By experiment, one obtains for Th2Ni17 (hexagonal) a unit cell of a = 8.37 Å, c = 8.14 Å.
Measurements on FePt3 (Pm-3m, L1_2) yield a unit cell of a = 3.88 Å.
Measurements on Fe3Pt (cP4) yield a unit cell of a = 3.76 Å.
By experiment, one obtains for Os2Ge3 (orthorhombic Ru2Ge3 type) a unit cell of a = 11.511 Å.
Measurements on Cd2.0Pb8.0(PO4)6(OH)2 (P63/m, apatite) yield a unit cell of a = 9.741 Å, c = 7.252 Å.
By experiment, one obtains for RuB2.1 (orthorhombic, approximate composition) a unit cell of a = 4.645 Å, b = 2.865 Å, c = 4.045 Å.
By experiment, one obtains for RbBr (Fm-3m, rock salt) a unit cell of a = 6.88 Å.
Measurements on YBa2Cu3O7 (film, orthorhombic, oxygen-annealed 200 A film on MgO, 300 K) yield a unit cell of c = 11.7 Å.
Measurements on LuNi0.57Ga1.43 (KHg2 type) yield a unit cell of a = 6.832 Å, b = 4.286 Å, c = 7.436 Å.
Measurements on AcPO4(H2O)0.5 (hexagonal) yield a unit cell of a = 7.22 Å, c = 6.65 Å.
By experiment, one obtains for Fe0.970Ni0.030 (powder, bcc, 291 K) a unit cell of a = 2.862 Å.
Measurements on Ag0.55Hg0.45 (P63/mmc, ζ, hexagonal close packed, Mg type, phase range 43-46% Hg) yield a unit cell of a = 2.964 Å, c = 4.831 Å.